Values from experiment

According to lab measurements, B2O3 (approximate value) has a melting point of 725 K. In the laboratory, HfC shows a melting point of 4160 K. According to lab measurements, Ru has a melting point of 2590 K. In the laboratory, Rh (fcc) shows a melting point of 2230 K.